Values from experiment

compound	bond length (measured) [Å]
Cs (Im-3m, A2 (bcc), for Cs-Cs, 298 K)	5.324